Reported measurements

- Cr2O3 (R-3c, eskolaite, 298 K): formation enthalpy (measured) -1135 kJ/mol
- CrP (relative to red phosphorus, 298 K): formation enthalpy (measured) -106.7 kJ/mol
- Na2Ti3O7 (298 K): formation enthalpy (measured) -3489.5 kJ/mol
- AgI (298 K): formation enthalpy (measured) -62.3 kJ/mol